Experimental results

## Zn2SiO4 (willemite)
Experimental results
melting point: 1509 °C

## Sn4P3
Experimental results
melting point: 550 °C

## GaSb (ZnS type)
Experimental results
melting point: 712 °C

## SiI4
Experimental results
melting point: 120.5 °C

## CoI2 (hexagonal)
Experimental results
melting point: 520 °C

## NiBa2F6 (incongruent)
Experimental results
melting point: 890 °C

## KCl (Fm-3m, rock-salt)
Experimental results
melting point: 770 °C

## K2Bi6.4Sb1.6Se13
Experimental results
melting point: 674 °C

## CeS
Experimental results
melting point: 2500 °C

## Ag0.943Au0.057 (10 wt% Au)
Experimental results
melting point: 970 °C

## ScCl3 (CrCl3 type)
Experimental results
melting point: 968 °C

## Na2SiO3(H2O)9 (orthorhombic)
Experimental results
melting point: 47 °C

## Sr3Al2 (incongruent)
Experimental results
melting point: 666 °C

## Ar (solid, printed as freezing point)
Experimental results
melting point: -189.2 °C

## CaCr2O4
Experimental results
melting point: 2175 °C

## Ru7B3 (hexagonal, approximate)
Experimental results
melting point: 1660 °C